Measured properties

Al2O3 (R-3c, α) by measurement -> thermal conductivity 28 W/(m K)
ThO2 (density 9110 kg/m3, 600 K) by measurement -> thermal conductivity 6.6 W/(m K)
TiO2 (600 K) by measurement -> thermal conductivity 4 W/(m K)
PrB6 (ceramic, lattice part, total minus Wiedemann-Franz electronic part, hot-pressed, 298 K) by measurement -> thermal conductivity 7.11 W/(m K)
Y3Al5O12 by measurement -> thermal conductivity 12.9 W/(m K)
CaO (nonporous, 1273 K) by measurement -> thermal conductivity 7.79 W/(m K)
MgCO3 (R-3c, polycrystal, magnesite, mineral aggregate, average over orientations, 298 K) by measurement -> thermal conductivity 5.83 W/(m K)
Th (100 K) by measurement -> thermal conductivity 60 W/(m K)
Pb (473 K) by measurement -> thermal conductivity 31.6 W/(m K)
Na2Mg3Al2Si8O22(OH)2 (polycrystal, glaucophane, mineral aggregate, average over orientations, 298 K) by measurement -> thermal conductivity 2.17 W/(m K)
BeO (ceramic, 99% BeO, 2.9 g/cm3, 373 K) by measurement -> thermal conductivity 184 W/(m K)
Zn (573 K) by measurement -> thermal conductivity 102 W/(m K)
(Y0.2Nd0.2Sm0.2Eu0.2Yb0.2)4Al2O9 (ceramic, monoclinic) by measurement -> thermal conductivity 1.5 W/(m K)
YVO4 (I41/amd, undoped, approximate literature average, along a) by measurement -> thermal conductivity 7 W/(m K)
V (293 K) by measurement -> thermal conductivity 31.4 W/(m K)
Fe (ingot iron, 273 K) by measurement -> thermal conductivity 75.3 W/(m K)